## Bi0.75Pb0.25Fe0.5Cr0.25Ti0.25O3 (rhombohedral perovskite)
Lab-measured results
magnetic order: ferrimagnetic

## MnSO4(H2O) (powder)
Lab-measured results
magnetic order: antiferromagnetic

## Fe70Cr10B20 (amorphous, melt-spun ribbon, nominal composition)
Lab-measured results
magnetic order: ferromagnetic

## Rb2FeF5 (Pnma, non-collinear)
Lab-measured results
magnetic order: antiferromagnetic